What is the energy gap of CuN3? It is about 4.17 eV.

Cu3BiS3 is known to have an energy gap of around 1.2 eV.

For Cu3AsS4, the energy gap is 1.24 eV.

Take the energy gap of Cu2V2O7 to be around 2.2 eV.

For Cu3HoS3, the energy gap is 1.65 eV.

The energy gap of YBa2Cu3O6 is 1.7 eV.